As measured, Fe67Co18B14Si (amorphous) is found to have a density of 7.56 g/cm³. As measured, Sb2S3 (stibnite) is found to have a density of 4.65 g/cm³. As measured, AgI (iodyrite, hexagonal, specific gravity) is found to have a density of 5.69 g/cm³. As measured, LaYbS3 (α, YScS3 type) is found to have a density of 5.57 g/cm³. As measured, Pb2(SO4)O (lanarkite, specific gravity of mineral, 298 K) is found to have a density of 6.92 g/cm³. As measured, S (amorphous, soluble form) is found to have a density of 1.86 g/cm³. As measured, Nd is found to have a density of 7 g/cm³. Cs2Cd3Te4 was studied experimentally, and its density equals 5.54 g/cm³.